{"formula": "YFe9.3Cr2.7 (I4/mmm, ThMn12 type)", "source": "lab-measured", "Curie temperature [K]": 420}